compound & method & Poisson's ratio \\
\hline
SiC (ceramic, beta, sintered, about 93% dense) & experiment & 0.16 \\
K0.5Na0.5NbO3 & experiment & 0.27 \\
KI (Fm-3m, rock salt, Hill average of single-crystal constants, 295 K) & experiment & 0.289 \\
Zn (polycrystal, 298 K) & experiment & 0.29 \\
W (Im-3m, bcc, 298 K) & experiment & 0.283 \\
Fe0.9902Mo0.0098 (minor C, Si, Mn, 0.27% Ni impurities, 298 K) & experiment & 0.28 \\
Gd3Sc2Ga3O12 (Ia-3d, garnet) & experiment & 0.28 \\
SrCl2 (Fm-3m, fluorite, isotropic Hill average from single-crystal elastic constants, 300 K) & experiment & 0.313 \\
Al2O3 (FP alumina fiber) & experiment & 0.26 \\
Ni (polycrystal, nanocrystalline electrodeposit, grain size 167 nm, quasi-isotropic) & experiment & 0.3211 \\
Eu (298 K) & experiment & 0.152 \\
Al2O3 (polycrystal, trigonal, 293 K) & experiment & 0.233 \\